According to lab measurements, CuPbAsS3 (seligmannite, third of 4 bonds, for Cu-S) has a bond length of 2.3 Å.
According to lab measurements, Mg2SiO4 (Pnma, olivine, mean over SiO4 tetrahedron, for Si-O, 297 K) has a bond length of 1.6 Å.